Experiments find that Mg2Al4Si5O18 (cordierite, mean linear, 373 to 473 K) has a linear thermal expansion coefficient of 0.6 10⁻⁶/K.